Values from experiment

As measured, AsH3 is found to have a melting point of 156.9 K.

Hf was studied experimentally, and its melting point equals 2503 K.

Fe0.60Cr0.21Ni0.19 (γ, liquidus) was studied experimentally, and its melting point equals 1713 K.

As measured, CaCl2 (Pnnm, CaCl2 type) is found to have a melting point of 1045 K.

As measured, Gd (cubic) is found to have a melting point of 1585 K.

Ga2Se3 was studied experimentally, and its melting point equals 1278 K.

ScAlO3 (perovskite) was studied experimentally, and its melting point equals 2143 K.

As2Se3 (P21/c) was studied experimentally, and its melting point equals 633 K.